formula & method & unit cell \\
\hline
WO3 (monoclinic) & experiment & a = 7.27 Å, b = 7.5 Å \\
Tl4SnTe3 (tetragonal) & experiment & c = 13.052 Å \\